Experimental results

Q: What Vickers hardness has been measured for Mg0.8Fe0.2TiO3 (ilmenite, natural solid solution, 25.7 wt% MgO)?
A: 930 kgf/mm².

Q: What Vickers hardness has been measured for MoB2 (approximate, bulk or coating)?
A: 2350 kgf/mm².

Task: give the experimental result for V3N.
Answer: Vickers hardness 1900 kgf/mm²

Task: give the experimental result for PbTe (altaite, natural mineral, 100 g load).
Answer: Vickers hardness 51 kgf/mm²

Task: give the experimental result for CaCO3 (R-3c, (10-11) face, calcite, cleavage face, toward the lateral-edge corner (Randecke), 10 um indent diagonal, Meyer exponent 1.97).
Answer: Vickers hardness 107.5 kgf/mm²

Task: give the experimental result for VN (film, approximate, single-layer coating).
Answer: Vickers hardness 2000 kgf/mm²

Task: give the experimental result for CoCrFeMnNi (film, fcc, laser-clad coating on 316 stainless steel).
Answer: Vickers hardness 225.8 kgf/mm²

Task: give the experimental result for Re (99.9% pure).
Answer: Vickers hardness 280 kgf/mm²

Q: What Vickers hardness has been measured for NbTaTiV (polycrystal, as-cast, 298 K)?
A: 311 kgf/mm².

Q: What Vickers hardness has been measured for Si3N4 (ceramic, HV1, hot-pressed)?
A: 1600 kgf/mm².

Task: give the experimental result for Nb (Im-3m, bcc, 293 K).
Answer: Vickers hardness 175 kgf/mm²

Task: give the experimental result for TiSi2 (HV 0.10 (100 gf load)).
Answer: Vickers hardness 950 kgf/mm²